Experimental results

[measured] Ca10Si5O20(H2O)6 (at 589 nm, middle principal value): refractive index = 1.62
[measured] ZnO (at 589 nm, zincite, single value): refractive index = 2.01
[measured] CdS (at 589 nm, greenockite, in the basal plane): refractive index = 2.506
[measured] CaS2O6(H2O)4 (at 687 nm, rhombohedral, in the basal plane): refractive index = 1.5456
[measured] BaTiO3 (tetragonal, typical value, in the basal plane, 303 K): refractive index = 2.437
[measured] BiAsO4 (at 589 nm, rooseveltite, middle principal value): refractive index = 2.15
[measured] MgAl2O4 (Fd-3m, at 589 nm, spinel, natural mineral, 0 at.% Fe ratio): refractive index = 1.719
[measured] RbGa(SO4)2(H2O)12 (at 486.1 nm, alum): refractive index = 1.4713
[measured] (NH4)3Nb(SO4)4 (at 589 nm, least principal value): refractive index = 1.516
[measured] PbCrO4 (at 589 nm, monoclinic, least principal value, 298 K): refractive index = 2.31
[measured] Sm2(SO4)3(H2O)8 (at 589 nm, middle principal value): refractive index = 1.5519
[measured] Al2Be3Si6O18 (P6/mcc, at 589 nm, beryl, light blue aquamarine, along c): refractive index = 1.5667